[experimental] HfC ((001) face, along [100], 298 K): Knoop hardness = 1850 kgf/mm²
[experimental] HfC (ceramic, 100 g load, 298 K): Knoop hardness = 2900 kgf/mm²
[experimental] TiN (approximate): Knoop hardness = 2100 kgf/mm²
[experimental] SiC (100 g load): Knoop hardness = 2480 kgf/mm²
[experimental] KBr (cubic, 200 g load, along <100>): Knoop hardness = 7 kgf/mm²
[experimental] CuBr: Knoop hardness = 21.2 kgf/mm²
[experimental] Si: Knoop hardness = 1015 kgf/mm²
[experimental] Fe2O3 (rhombohedral): Knoop hardness = 1000 kgf/mm²
[experimental] ZnS (standard grade): Knoop hardness = 250 kgf/mm²
[experimental] CdSe: Knoop hardness = 65 kgf/mm²
[experimental] Al (Fm-3m, (110) face, fcc, along [001]): Knoop hardness = 23 kgf/mm²
[experimental] TlBr0.44I0.56 (KRS-5): Knoop hardness = 40 kgf/mm²